- Si ((001) face, n-type, Co(6) interface, non-uniform junction, with CoSi2): Schottky barrier for electrons (measured) 0.78 eV
- SiC (6H, n-type, Si face, with Mg, 175 K): Schottky barrier for electrons (measured) 0.34 eV
- ZnO ((000-1) face, remote oxygen plasma cleaned, ideality factor 1.2, with Pd): Schottky barrier for electrons (measured) 0.61 eV
- GaAs (sputtered WSi2 under Ti-Pt-Au, ideality 1.4, with WSi2): Schottky barrier for electrons (measured) 0.7 eV
- GaN (n+ GaN, (NH4)2S treated, Au-capped Pt, effective barrier, ideality factor 1.8-1.9, with Pt): Schottky barrier for electrons (measured) 0.58 eV
- Si ((111) face, epitaxial, type-B interface (silicide rotated 180 deg), with NiSi2): Schottky barrier for electrons (measured) 0.78 eV
- ZnO (nonpolar face, vacuum-cleaved, with Al): Schottky barrier for electrons (measured) 0 eV
- Si (n-type Si, graphite contact, approximate, with C): Schottky barrier for electrons (measured) 0.54 eV
- SiC (P63mc, 4H, n-type, contact annealed 500 C 60 h in vacuum, with Ti): Schottky barrier for electrons (measured) 0.95 eV
- ZnO (Zn-polar face, with Ag): Schottky barrier for electrons (measured) 1 eV
- Si ((111) face, type-B epitaxial NiSi2, rotated 180 deg about surface normal, with NiSi2): Schottky barrier for electrons (measured) 0.79 eV
- GaN (film, 3e+16 carriers per cm³, n-type HVPE film, unannealed Ni/Au contact, extrapolated to 0 K, fitted Richardson constant 4.44 A/cm2/K2, with Ni): Schottky barrier for electrons (measured) 0.91 eV